{"formula": "YVO4 (298 K)", "source": "measured", "density [g/cm³]": 4.22}
{"formula": "B5H9 (tetragonal)", "source": "measured", "density [g/cm³]": 0.76}
{"formula": "PdBiSe (padmaite, calculated from X-ray cell)", "source": "measured", "density [g/cm³]": 9.86}
{"formula": "Mg2Si (Fm-3m, antifluorite, solid at the melting point, 1375 K)", "source": "measured", "density [g/cm³]": 1.84}
{"formula": "Ag2CdGeS4 (Pmn21, orthorhombic, Pmn2_1, X-ray density)", "source": "measured", "density [g/cm³]": 4.8334}
{"formula": "CaF2", "source": "measured", "density [g/cm³]": 3.14}
{"formula": "K2Mg5Al4Si5O20(OH)4 (eastonite)", "source": "measured", "density [g/cm³]": 2.9}
{"formula": "La (Fm-3m, β, fcc (A1), 298 K)", "source": "measured", "density [g/cm³]": 6.165}
{"formula": "HF (Cmcm, orthorhombic, 148 K)", "source": "measured", "density [g/cm³]": 1.663}
{"formula": "CsI (carbonate-doped scintillator)", "source": "measured", "density [g/cm³]": 4.51}
{"formula": "Pb2O(SO4) (298 K)", "source": "measured", "density [g/cm³]": 6.92}
{"formula": "CsIBr2 (298 K)", "source": "measured", "density [g/cm³]": 4.25}